Reported measurements

ZnS (Ag-doped) | measured | refractive index 2.35
K0.95Li0.05Ta0.31Nb0.69O3 (at 633 nm, tetragonal, along c, 298 K) | measured | refractive index 2.2416
KAlSi2O6 (at 589 nm, leucite, mean index) | measured | refractive index 1.508
Fe2(MoO4)3(H2O)8 (at 589 nm, ferrimolybdite, middle principal value) | measured | refractive index 1.733
Al0.3Ga0.7As (at 880 nm) | measured | refractive index 3.4
Ca3Si(OH)6(SO4)(CO3)(H2O)12 (at 589 nm, thaumasite, in the basal plane) | measured | refractive index 1.504
CdS (at 10600 nm, along c) | measured | refractive index 2.239
Be2SiO4 (at 589 nm, phenacite, single value) | measured | refractive index 1.65
GaP (film, visible) | measured | refractive index 3.65
TmPO4 (at 589 nm, along c) | measured | refractive index 1.849
Ca2P2O7 (P41, at 589 nm, β, in the basal plane) | measured | refractive index 1.63
Hg2Cl2 (red light, along c) | measured | refractive index 2.6